Measured properties

Yb2SiO5 (C2/c, RE Oxy B type, monoclinic B2/b, mean over sevenfold coordinated Yb(1) site, for Yb-O) by measurement -> bond length 2.33 Å
Sn3O(OH)2SO4 (mean, 3-coordinate Sn site, for Sn-O) by measurement -> bond length 2.13 Å
Gd33Fe67 (amorphous, for Gd-Fe) by measurement -> bond length 3.04 Å
Ca2SiO4 (Pnma, olivine, mean Si-O distance, for Si-O, 297 K) by measurement -> bond length 1.646 Å